Experimental results

Researchers measured Y3Fe2.66Ga2.34O12 (Ia-3d, garnet, 300 K) and found that its elastic constant C44 is 83.6 GPa.

Researchers measured (ZrO2)0.92(Y2O3)0.08 (cubic, doped with 8% Y2O3, taken as mol%) and found that its elastic constant C44 is 56 GPa.

When Mn1.62Fe1.38Al2Si3O12 (garnet, 298 K) is measured, the elastic constant C44 is 94.8 GPa.

When ZnS (cubic, adiabatic, 298 K) is measured, the elastic constant C44 is 45.1 GPa.

Researchers measured KBr (Fm-3m, NaCl structure, adiabatic, 973 K) and found that its elastic constant C44 is 4.25 GPa.

When Nd3Ga5O12 (garnet, 293 K) is measured, the elastic constant C44 is 83.81 GPa.

When Al2O3 (corundum, 293 K) is measured, the elastic constant C44 is 147 GPa.

Researchers measured Ag (cubic, 300 K) and found that its elastic constant C44 is 46.12 GPa.

Researchers measured SiO2 (amorphous, fused silica) and found that its elastic constant C44 is 31.2 GPa.

Researchers measured Mg2SiO4 (Fd-3m, γ, spinel type (ringwoodite)) and found that its elastic constant C44 is 126 GPa.

When Si (298 K) is measured, the elastic constant C44 is 79.62 GPa.

Researchers measured FeO (cubic, nonstoichiometric wüstite, zero-pressure value of linear fit below 4.7 GPa) and found that its elastic constant C44 is 45.9 GPa.

When LiI (298 K) is measured, the elastic constant C44 is 13.5 GPa.

Researchers measured FeO (cubic, zero-pressure intercept of linear fit below 4.7 GPa) and found that its elastic constant C44 is 45.9 GPa.

Researchers measured SrCl2 (Fm-3m, fluorite, 300 K) and found that its elastic constant C44 is 9.45 GPa.

Researchers measured Ge (Fd-3m, diamond, 273 K) and found that its elastic constant C44 is 67.25 GPa.